Pb2O(SO4) (C2/m, lanarkite, shortest S-O, for S-O) | experimental | bond length 1.45 Å
K2Te (for K-Te) | experimental | bond length 3.53 Å
TaTe2 (CdX2 type, for Ta-Te) | experimental | bond length 2.82 Å
CoS (hP4, shortest Co-Co distance, for Co-Co) | experimental | bond length 2.6 Å
HoOCl (P4/nmm, PbFCl type, single M-Cl bond, for Ho-Cl) | experimental | bond length 3.04 Å
KBr (Fm-3m, NaCl type, for K-Br) | experimental | bond length 3.28 Å
LaMnO3 (mean of the Mn-O bonds, for Mn-O) | experimental | bond length 2 Å
SbCl3F2 (average, tetramer, for Sb-Cl) | experimental | bond length 2.25 Å
Au3Y3Sb4 (I-43d, Au3Y3Sb4 type, for Au-Sb) | experimental | bond length 2.766 Å
BaPb0.75Bi0.25O3 (perovskite, for Pb/Bi-O) | experimental | bond length 2.16 Å
Bi7In3Pb4S18 (P21/m, shortest of several Bi-S distances, for Bi-S) | experimental | bond length 2.625 Å
MnSiO3 (pyroxmangite, tetrahedron mean, site Si2, for Si-O) | experimental | bond length 1.63 Å
ICl (P21/c, β, intramolecular, second of two inequivalent molecules, for I-Cl) | experimental | bond length 2.44 Å
Ag3O (anti-BiI3 type, for Ag-O) | experimental | bond length 2.29 Å
NaAl(SO4)2(H2O)12 (alum, water H2O(2), second H, riding-motion corrected, for O-H) | experimental | bond length 1.006 Å
ZnS (F-43m, zinc blende, for Zn-S) | experimental | bond length 2.341 Å
Hg2PbI2S2 (P4/mbm, for Hg-S) | experimental | bond length 2.382 Å
KIrCl5NO(H2O) (Pnma, for Ir-N) | experimental | bond length 1.76 Å
LaC2 (I4/mmm, CaC2 type, for C-C, 297 K) | experimental | bond length 1.303 Å
NaNH4SeO4(H2O)2 (II, Na(I)-O12', for Na-O, 148 K) | experimental | bond length 2.46 Å
ErBa2Cu3O6.99 (Pmmm, orthorhombic, Er-O(3), for Er-O) | experimental | bond length 2.398 Å
Al13Ba7 (P-3m1, for Al-Al) | experimental | bond length 2.75 Å
PbTiO3 (Pm-3m, cubic perovskite, above the Curie temperature, for Ti-O) | experimental | bond length 1.983 Å
PdF2 (rutile type, the four equal bonds of the octahedron, for Pd-F) | experimental | bond length 2.16 Å